{"formula": "Ni (polycrystal, hard, 293 K)", "source": "lab-measured", "shear modulus [GPa]": 84.1}
{"formula": "Fe (torsion about the rod axis, along [100])", "source": "lab-measured", "shear modulus [GPa]": 118}
{"formula": "Co", "source": "lab-measured", "shear modulus [GPa]": 76.532}
{"formula": "Cd (angle as printed, along 30°)", "source": "lab-measured", "shear modulus [GPa]": 18.03}
{"formula": "CsCl (Pm-3m, CsCl type, Hill average from single-crystal constants, 298 K)", "source": "lab-measured", "shear modulus [GPa]": 10.03}
{"formula": "NaCl", "source": "lab-measured", "shear modulus [GPa]": 13}
{"formula": "SiC (α)", "source": "lab-measured", "shear modulus [GPa]": 197}
{"formula": "NaBr (Fm-3m, polycrystal, NaCl structure, Voigt-Reuss-Hill average of single-crystal constants, 298 K)", "source": "lab-measured", "shear modulus [GPa]": 11.58}